Laboratory data

composition, source, Abbe number
NH4Al(SO4)2(H2O)12 (ammonia alum), experimental, 58.3
"NaPO3 (amorphous, e line)", experimental, 66
"SiO2 (amorphous, hydrolyzed SiCl4 silica (type III))", experimental, 67.8
"MgF2 (tetragonal, ordinary ray, in the basal plane)", experimental, 105.5
"SiO2 (amorphous, Type II, flame-fused quartz)", experimental, 67.6
"Ge (for 3-5 um infrared band, not visible)", experimental, 100
"SiO2 (quartz, in the basal plane)", experimental, 69.7
"CaCO3 (R-3c, calcite, in the basal plane, 293 K)", experimental, 48.95
"ZnS (for 3-5 um infrared band, not visible)", experimental, 110
"Al2O3 (sapphire, in the basal plane)", experimental, 75.3
"CaCO3 (R-3c, calcite, in the basal plane)", experimental, 48.9
"Na2Si2O5 (amorphous, e line)", experimental, 55
MgF2, experimental, 106.2
ZnS (film), experimental, 17
SiO2 (amorphous), experimental, 65
"LiF (Fm-3m, rocksalt)", experimental, 97.283
"CaF2 (Fm-3m, fluorite)", experimental, 96.4
Al2O3 (sapphire), experimental, 72.2
"C (Fd-3m, diamond)", experimental, 55.3
"SiO2 (amorphous, vitreous silica, Corning 7940 fused silica)", experimental, 67.8
"MgAl6O10 (Fd-3m, spinel, synthetic)", experimental, 66
"Ge (infrared Abbe number, 3-5 um band)", experimental, 103.4
SiO2 (amorphous), experimental, 67.5
GeO2 (amorphous), experimental, 41.2